Measured properties

## Ru (P63/mmc, A3)
Experimental results
Debye temperature: 580 K

## Sn (from compressibility, density and Poisson's ratio, isotropic, elastic)
Experimental results
Debye temperature: 185 K

## C36Cs (calorimetric)
Experimental results
Debye temperature: 300 K

## C (Fd-3m, diamond, low-temperature value)
Experimental results
Debye temperature: 2230 K

## Ta (Im-3m, bcc)
Experimental results
Debye temperature: 236 K

## Mg (from data between one third of the Debye temperature and the Debye temperature, resistivity)
Experimental results
Debye temperature: 340 K

## ErH2
Experimental results
Debye temperature: 381 K

## Ba8Si46 (clathrate type-I, calorimetric)
Experimental results
Debye temperature: 370 K

## Zn (from low-temperature specific heat, calorimetric)
Experimental results
Debye temperature: 308 K

## Zn (best overall fit to heat capacity data, calorimetric)
Experimental results
Debye temperature: 327 K

## Pb (high-temperature harmonic value, from entropy corrected to fixed volume, calorimetric)
Experimental results
Debye temperature: 94 K

## Cu2O (Pn-3m)
Experimental results
Debye temperature: 188 K